[experimental] Cu6As4S9 (P1, sinnerite): Vickers hardness = 373 kgf/mm²
[experimental] Al2O3 (ceramic, typical engineering ceramic): Vickers hardness = 1500 kgf/mm²
[experimental] Mo0.98Re0.02 (411 K): Vickers hardness = 113 kgf/mm²
[experimental] Mo0.628W0.372 (186 K): Vickers hardness = 347 kgf/mm²
[experimental] Zr(Fe0.625Cr0.375)2 (polycrystal, hexagonal ZrCr2 type, continuous layer in electron-beam-heated diffusion couple, approximate composition): Vickers hardness = 1000 kgf/mm²
[experimental] Cr2O3 (eskolaite): Vickers hardness = 1500 kgf/mm²
[experimental] Al2O3 (corundum): Vickers hardness = 1800 kgf/mm²
[experimental] TiC (fcc metal lattice): Vickers hardness = 2850 kgf/mm²